In the laboratory, La2O3 shows a band gap of 5.5 eV.

According to lab measurements, BN (h-BN (hexagonal)) has a band gap of 5.8 eV.

In the laboratory, KGd(WO4)2 shows a band gap of 4.05 eV.

In the laboratory, AlP (cubic, indirect, 4.2 K) shows a band gap of 2.53 eV.

According to lab measurements, Cs2AgBiBr6 (double perovskite, indirect) has a band gap of 1.95 eV.

According to lab measurements, SiC (2H, indirect) has a band gap of 3.33 eV.

In the laboratory, PbS (Fm-3m, NaCl type, direct, at L point, 77 K) shows a band gap of 0.31 eV.

According to lab measurements, Cs2BiAgBr6 (double perovskite) has a band gap of 1.9 eV.

In the laboratory, Si (from intrinsic conduction at high temperature, approximate, electrical conductivity) shows a band gap of 1.1 eV.

According to lab measurements, Si (bulk, approximate value) has a band gap of 1.1 eV.

According to lab measurements, Sb2S3 has a band gap of 1.68 eV.

According to lab measurements, CdTe (F-43m, sphalerite, direct, 300 K) has a band gap of 1.56 eV.

In the laboratory, KTaO3 (Pm-3m, cubic perovskite, first of two analyses of same data, Faraday effect, 286 K) shows a band gap of 3.77 eV.

According to lab measurements, Cu7.6Ag0.4GeSe5.1Te0.9 (trigonal) has a band gap of 0.76 eV.

In the laboratory, BaSi2 (film, epitaxial on Si(111), approximate) shows a band gap of 1.3 eV.

In the laboratory, AgSbS2 (miargyrite) shows a band gap of 1.7 eV.